Experimental results

composition, source, thermal conductivity [W/(cm K)]
"Ti0.02Mg0.75Fe0.41Al1.85O4 (Fd-3m, spinel, 195.8 K)", experimental, 0.044
"C (Fd-3m, diamond, type I, 150 K)", experimental, 19.5
"Sn (I41/amd, polycrystal, β (white tin), 273.2 K)", experimental, 0.682
Ni (90 K), experimental, 1.72
"Ni (very pure, 99.94%, 293 K)", experimental, 0.92
"Ga0.875In0.125Sb (polycrystal, 300 K)", experimental, 0.08
"Ge (doped, resistivity 0.0010 ohm cm)", experimental, 0.636
"Pb (high-purity specimen, 300 K)", experimental, 0.353
Cu, experimental, 3.74
"CdS (P63mc, wurtzite, 300 K)", experimental, 0.2
Mo (1273 K), experimental, 0.986
"Al2O3 (α, 1873 K)", experimental, 0.056
"Ge (high purity, 100 K)", experimental, 2.25
InP (solid near its melting point), experimental, 0.09
"Cu2O (fused from sintered pieces in oxygen, 168 K)", experimental, 0.0755
"Tl2SnTe5 (lattice part, 298 K)", experimental, 0.004
Tl (373 K), experimental, 0.45
"C (Fd-3m, diamond, synthetic type IIA, 4.54% C13, 298 K)", experimental, 14.1
TiC (1873 K), experimental, 0.47
KCl (302.4 K), experimental, 0.0662
"U (orthorhombic, 670 K)", experimental, 0.35
RbBr (lattice part), experimental, 0.04
"Ce (polycrystal, provisional value, 373.2 K)", experimental, 0.128
"Hf (polycrystal, 373.2 K)", experimental, 0.224
"H2O (P63/mmc, ice Ih, 193.15 K)", experimental, 0.033
"MgAl7O11.5 (Fd-3m, spinel, 190.52 K)", experimental, 0.204
"C (Fd-3m, diamond, Type IIa, electrically insulating, 300 K)", experimental, 20
"GaN (film, 8e+18 carriers per cm³, n-type, HVPE film on sapphire (0001), 300 K)", experimental, 0.8
"Dy (hexagonal, 298 K)", experimental, 0.11
"HfO2 (sample purity and density not reported, 373.2 K)", experimental, 0.0167
Bi2S3, experimental, 0.021
"Al (soft, 293 K)", experimental, 2.23